Laboratory data

| composition | Young's modulus [GPa], experimental |
|---|---|
| Mg85Y10Cu5 (amorphous) | 44 |
| Al2O3 (polycrystal, fibres, extrapolated to zero porosity, 298 K) | 374 |